According to lab measurements, Nb3Sn has a superconducting temperature of 18 K.
According to lab measurements, YBa2Cu3O6.537 (ceramic) has a superconducting temperature of 59 K.
According to lab measurements, SrNi2Ge2 (I4/mmm, polycrystal, ThCr2Si2 type, transition midpoint) has a superconducting temperature of 0.87 K.
In the laboratory, NbSe2 (2H) shows a superconducting temperature of 7.25 K.
In the laboratory, HgBa2CuO4 (Hg-1201, optimally doped, nominal oxygen content) shows a superconducting temperature of 98 K.
In the laboratory, YBa2Cu3O6.87 shows a superconducting temperature of 80 K.
In the laboratory, Gd3Ba5Cu8O18 (Pmm2, maximum Tc) shows a superconducting temperature of 97 K.
According to lab measurements, YbMo6Se8 (R-3, Chevrel phase, rhombohedral) has a superconducting temperature of 5.8 K.
In the laboratory, LuRh4B4 (oC108 (LuRh4B4 type)) shows a superconducting temperature of 6.2 K.
In the laboratory, YBa2Cu3O7 (ceramic, 16O-enriched, nitrate-derived, near full oxygenation) shows a superconducting temperature of 93.5 K.
In the laboratory, Y(Pd0.8Pt0.2)2B2C (polycrystal, onset, nominal composition, as arc-melted multiphase sample) shows a superconducting temperature of 14 K.
In the laboratory, Sr2YRu0.9Cu0.1O6 (ceramic, double perovskite, resistive onset) shows a superconducting temperature of 60 K.